Reported measurements

formula, source, formation enthalpy [kJ/mol]
"HgTe (cubic, 298 K)", measured, -32